## Ni (bulk, 300 K)
Experimental results
density: 8.91 g/cm³

## Rb2PtCl6 (Fm-3m)
Experimental results
density: 3.86 g/cm³

## Ag2Ga2SiSe6 (α, tetragonal, calculated from X-ray cell)
Experimental results
density: 5.344 g/cm³

## Nd (hcp, 293 K)
Experimental results
density: 7 g/cm³

## Eu3O4 (orthorhombic, theoretical density)
Experimental results
density: 8.07 g/cm³

## BiTaO4
Experimental results
density: 9.149 g/cm³

## CaCO3 (P63/mmc, vaterite, calculated from X-ray cell)
Experimental results
density: 2.65 g/cm³

## Sb2S3
Experimental results
density: 4.63 g/cm³